By experiment, one obtains for (Tl0.65Hg0.35)2Sr2Ca2Cu3O9.65 (I4/mmm, 2223, onset, nominal composition, as-prepared) a superconducting temperature of 103 K. Measurements on Tl2Ba2CaCu2O8 (I4/mmm, Tl-2212) yield a superconducting temperature of 112 K. By experiment, one obtains for Mg44.1Zn41.0Al14.9 (icosahedral quasicrystal, approximate, bulk superconductivity) a superconducting temperature of 0.05 K. Measurements on Nb3Ge (Pm-3n, film, A15, sputtered, optimized) yield a superconducting temperature of 23.2 K. Measurements on Ba2EuCu3O7 (123) yield a superconducting temperature of 92 K. By experiment, one obtains for Ba0.6K0.4BiO3 (cubic perovskite) a superconducting temperature of 30 K. Measurements on Rh2Se5 yield a superconducting temperature of 1.04 K. Measurements on Ba24Si100 (P4132) yield a superconducting temperature of 1.4 K. By experiment, one obtains for Mo3Os (Pm-3n, A15) a superconducting temperature of 12.65 K. By experiment, one obtains for K0.6Fe2Se2 (ammonia removed at 200 C) a superconducting temperature of 30 K. By experiment, one obtains for Tl2Ba2Ca0.9Y0.1Cu2O8 (ceramic, Tl-2212, nominal cations) a superconducting temperature of 105 K. Measurements on Mo0.62Os0.38 (P42/mnm, CrFe type (tP30)) yield a superconducting temperature of 5.65 K. Measurements on Ba8Si46 (clathrate) yield a superconducting temperature of 8 K. Measurements on Nb0.99078O0.00922 (oxygen in solid solution) yield a superconducting temperature of 8.1 K. Measurements on YBa2Cu3O6.6 (orthorhombic, plateau for oxygen content 6.50 to 6.70) yield a superconducting temperature of 60 K. Measurements on Mo0.005Si0.25V0.745 (Pm-3n, A15) yield a superconducting temperature of 16 K.